Values from experiment

| composition | bond length [Å], experimental |
|---|---|
| BeF2 (tetrahedral metal coordination, for Be-F) | 1.54 |
| Mn2SiO4 (tephroite (olivine), mean of six, M2 site, for Mn-O) | 2.227 |
| PdTe (P63/mmc, NiAs type, for Pd-Te) | 2.77 |
| ReB2 (P63/mmc, ReB2 type, shorter of two Re-B distances, for Re-B) | 2.23 |
| LaH2 (CaF2 type, for La-H) | 2.451 |
| Gd9.33(SiO4)6O2 (apatite, mean over sevenfold-coordinated 6h Gd site, for Gd-O) | 2.4 |
| Cs4(HNPO2)4(H2O)6 (mean over cyclotetraphosphazane ring, for P-N) | 1.676 |
| Ca3TeO6 (monoclinic cryolite structure, for Te-O) | 1.92 |